Values from experiment

- Fe7Si8O22(OH)2 (grunerite, 298 K): formation enthalpy (lab-measured) -9614.1 kJ/mol
- CdSO4: formation enthalpy (lab-measured) -934.4 kJ/mol
- Cr(OH)3 (298 K): formation enthalpy (lab-measured) -1064 kJ/mol
- Cs2F2(H2O)3 (298 K): formation enthalpy (lab-measured) -2028 kJ/mol
- WCl2 (298 K): formation enthalpy (lab-measured) -255 kJ/mol
- NaO2 (298 K): formation enthalpy (lab-measured) -260.7 kJ/mol
- SiO2 (α, 298 K): formation enthalpy (lab-measured) -910.86 kJ/mol
- Nd2Se3: formation enthalpy (lab-measured) -941.4 kJ/mol
- Fe0.947O (298 K): formation enthalpy (lab-measured) -266.27 kJ/mol
- Th7Ru3 (hexagonal, 298 K): formation enthalpy (lab-measured) -505.4 kJ/mol
- FeSi2 (298 K): formation enthalpy (lab-measured) -81.2 kJ/mol
- KMg3AlSi3O10F2 (fluor-phlogopite): formation enthalpy (lab-measured) -6368 kJ/mol